Laboratory data

Ba(N3)2 | measured | monoclinic angle β 99.57 °
LiAg2(NO2)3 | measured | monoclinic angle β 91.27 °
MgZn (β, monoclinic) | measured | monoclinic angle β 112.4 °
Cs5In3As4 (monoclinic) | measured | monoclinic angle β 117.24 °
YbP5O14 (type II) | measured | monoclinic angle β 91.25 °
Ni2P2O7 (α) | measured | monoclinic angle β 104.94 °
Fe4V4O16(H2O)5 (fervanite) | measured | monoclinic angle β 103.33 °
Na3TaO4 (monoclinic) | measured | monoclinic angle β 121.5 °
KNdP4O12 (α) | measured | monoclinic angle β 92.49 °
UTi2O6 (brannerite) | measured | monoclinic angle β 119 °
K2Pd(NO3)4 | measured | monoclinic angle β 91.1 °
Cs2Pd3S4 (monoclinic) | measured | monoclinic angle β 120.6 °
K2Sn2Se5 (monoclinic) | measured | monoclinic angle β 108.28 °
Pt(NH3)4CuCl4 (Becton's salt) | measured | monoclinic angle β 91.61 °
Cd2Mn3O8 (Mn5O8 type) | measured | monoclinic angle β 109.4 °
Na2SeO3 (monoclinic) | measured | monoclinic angle β 91.09 °
Sr2P6O17 | measured | monoclinic angle β 105.26 °
NaPO3 (Maddrell salt) | measured | monoclinic angle β 93.3 °
Na2CO3 (γ, average structure of incommensurate phase, 293 K) | measured | monoclinic angle β 101.35 °
CdFeP2S6 (monoclinic) | measured | monoclinic angle β 107.26 °
Fe7Si8O22(OH)2 (grunerite) | measured | monoclinic angle β 101.9 °
CuSO4(H2O)3 (bonattite) | measured | monoclinic angle β 97.1 °
Zn2P4O12 (Cu2P4O12 type cyclotetraphosphate) | measured | monoclinic angle β 118.81 °
PbCl(GaCl4) (powder) | measured | monoclinic angle β 118.59 °
Ag2PbBi4Se8 (litochlebite, monoclinic) | measured | monoclinic angle β 109.11 °
Y0.95Tb0.05TaO4 (powder, M' monoclinic) | measured | monoclinic angle β 96.47 °
Mn7(SiO4)3(OH)2 (leucophoenicite, P21/a setting) | measured | monoclinic angle β 103.93 °
BaNaP3O9(H2O)4 | measured | monoclinic angle β 122.18 °
K4Hf3Te17 (107 K) | measured | monoclinic angle β 115.21 °
Pd9Te4 (telluropalladinite) | measured | monoclinic angle β 91.9 °
BiBO3 (monoclinic) | measured | monoclinic angle β 108.91 °
Er2SiO5 (RE Oxy B type, monoclinic, I2/c setting) | measured | monoclinic angle β 103 °